Measured properties

[experimental] Ho (close-packed hexagonal, for Ho-Ho, 298 K): bond length = 3.5 Å
[experimental] P4N4F8 (monoclinic, for P-F): bond length = 1.5 Å
[experimental] SbBr3 (α, three short bonds, for Sb-Br): bond length = 2.5 Å
[experimental] Zr3N4 (I-43d, Th3P4 type, four shorter of eight bonds, for Zr-N): bond length = 2.2 Å
[experimental] Zn5(OH)8(NO3)2(H2O)2 (C2/m, octahedral Zn(1)-OH, four bonds, for Zn-O): bond length = 2.2 Å
[experimental] Ca0.922Ba0.300Mn0.923In1.570(PO4)3 (alluaudite type, shortest of 6, partially occupied site, for Mn-O): bond length = 2.3 Å
[experimental] Ti2Nb6O12 (mean, inner O ligand, for Nb-O): bond length = 2.1 Å
[experimental] Na3Sc2(PO4)3 (Cc, monoclinic, average, 6-coordinate Sc, for Sc-O): bond length = 2.1 Å
[experimental] CdPd(CN)6 (Fm-3m, cubic face-centered, for Cd-N): bond length = 2.3 Å
[experimental] Ba2YCu3O6.06 (P4/mmm, tetragonal, Cu(1)-O(1), chain copper site, for Cu-O, 298 K): bond length = 1.8 Å
[experimental] UO2 (for U-O): bond length = 2.4 Å
[experimental] As4S3 (Pnma, α-dimorphite, shortest As-S, within molecule, for As-S): bond length = 2.2 Å
[experimental] Sm (α, hR3, for Sm-Sm, 298 K): bond length = 3.6 Å
[experimental] P (P-1, white, β (P4), for P-P, 158 K): bond length = 2.2 Å
[experimental] ZnF2 (P42/mnm, rutile, the other two bonds, for Zn-F): bond length = 2 Å
[experimental] KI (Fm-3m, NaCl structure, half the experimental lattice constant, for K-I): bond length = 3.5 Å
[experimental] AlSb (for Al-Sb): bond length = 2.7 Å
[experimental] Cr(NH3)6FeF6 (mean metal-ammonia distance, for Cr-N): bond length = 2.1 Å
[experimental] Cs2TcNCl5 (axial Cl, trans to nitride, for Tc-Cl): bond length = 2.7 Å
[experimental] CoAl0.5Fe1.5O4 (Fd-3m, spinel, octahedral B site, for Fe-O, 295 K): bond length = 2 Å
[experimental] LiBO2 (I-42d, chalcopyrite, for Li-O): bond length = 2 Å
[experimental] Zn(NH3)4Mo(O2)4 (Mo to peroxo oxygen, for Mo-O): bond length = 2 Å
[experimental] ZnO (for Zn-O): bond length = 2 Å
[experimental] La (α, hexagonal, for La-La, 298 K): bond length = 3.7 Å
[experimental] LiNbO3 (shorter of two Nb-O distances, for Nb-O, 298 K): bond length = 1.9 Å
[experimental] LiI (for Li-I): bond length = 3 Å
[experimental] CuS (P63/mmc, covellite, tetrahedral CuS4, fourth bond, for Cu-S): bond length = 2.3 Å
[experimental] FePb4Sb6S14 (jamesonite, shortest bond, third Sb site, for Sb-S): bond length = 2.4 Å
[experimental] AgCl (Fm-3m, NaCl structure, for Ag-Cl): bond length = 2.8 Å
[experimental] LiAg (Pm-3m, CsCl type, for Li-Ag): bond length = 2.8 Å
[experimental] FeSb2 (marcasite type, mean of two inequivalent distances, for Fe-Sb): bond length = 2.6 Å
[experimental] K2Mo8O16 (Mo(1)-O(1), regular clusters, for Mo-O): bond length = 2.1 Å